Values from experiment

composition, source, superconducting temperature [K]
YBa2Cu3O6.35 (P4/mmm), experimental, 10
"(TaNb)3(HfZrTi)2 (bcc, arc melted, nominal composition)", experimental, 6.46
"CsNd2Fe4As4O2 (I4/mmm, 12442 type, maximum Tc)", experimental, 35
Ge10Lu5Rh4 (tP38 (Co4Sc5Si10 type)), experimental, 2.79
Ta5Mo20W20Re35Ru20 (tetragonal), experimental, 5.69
"Mo0.240Re0.204Ru0.299Pd0.117Pt0.140 (P63/mmc, hcp)", experimental, 2.22
V3Ga, experimental, 14.6
Nb0.222U0.778 (γ), experimental, 1.98
"Tl2Ba2CuO6 (Tl-2201, self-flux grown, nominal oxygen content)", experimental, 90
"Pb1.2Mo6Se8 (Chevrel phase, rhombohedral)", experimental, 3.6
"(V0.966Mn0.034)3Ga (Pm-3n, Cr3Si type)", experimental, 9
"Bi (film, condensed thin film)", experimental, 6.11
Tl2Ba2CuO6 (zero resistivity), experimental, 81
"Tl2Ba2Ca0.9Y0.1Cu1.92Co0.08O8 (ceramic, Tl-2212, nominal cations)", experimental, 89
PtBi2 (β), experimental, 0.15
FeSe (bulk), experimental, 9
"Ta0.98Fe0.02S2 (1T, approximate)", experimental, 3
YBa2Cu3O7 (rough average of literature values), experimental, 93
Ru3Si2Th (hP12), experimental, 3.98
"LuGe2 (Cmcm, ZrSi2 type)", experimental, 2.6
"Ta0.98Fe0.02S2 (1T, onset, nominal composition)", experimental, 4
"Zr75Rh25 (amorphous, metallic glass)", experimental, 4.55
"La3Co4Sn13 (Pr3Rh4Sn13 type, cP40)", experimental, 2.8
"V3(Ga0.78Sn0.22) (Pm-3n, Cr3Si type)", experimental, 6.9
"Eu3Ba5Cu8O18 (Pmm2, maximum Tc)", experimental, 66
"RuSr1.5Ca0.5PbCu2O8 (Ru-1212 type, tetragonal, onset, nominal composition, calcined at 850 C in oxygen)", experimental, 21
LaAl2, experimental, 3.237
Bi, experimental, 0.00053
NbN (approximate value), experimental, 16
Nb0.65Zr0.35, experimental, 10.6
MgZn (A3-oP4 (AuCd type)), experimental, 0.9
Zr5Pb3, experimental, 4.6